CdLa2O2Se2 (tetragonal, calculated from X-ray cell) by measurement -> density 6.239 g/cm³
Pb5(AsO4)3Cl (mimetesite) by measurement -> density 7.2 g/cm³
H2O (C2/c, ice V, 98 K) by measurement -> density 1.231 g/cm³
Ag0.5Y3GeS7 (hexagonal, calculated from X-ray cell) by measurement -> density 4.24 g/cm³
TiBr4 (298 K) by measurement -> density 3.37 g/cm³
CoSi2 (cubic, theoretical density) by measurement -> density 4.94 g/cm³
Ni2Al3 by measurement -> density 4.787 g/cm³
SnCl2 (orthorhombic) by measurement -> density 3.951 g/cm³
Y3Al5O12 (Ia-3d, garnet) by measurement -> density 4.57 g/cm³
WB by measurement -> density 15.734 g/cm³
Lu by measurement -> density 9.872 g/cm³
VN (cubic, theoretical (X-ray) density) by measurement -> density 6.08 g/cm³
PbBr2 by measurement -> density 6.7 g/cm³
La0.95Al0.05FeO3 (powder, X-ray cell density) by measurement -> density 6.4782 g/cm³
Pd2Sb (Cmc21, naldrettite, calculated from X-ray cell) by measurement -> density 10.694 g/cm³
C60 (fcc fullerite, after 9.5 GPa treatment at 300 K) by measurement -> density 1.68 g/cm³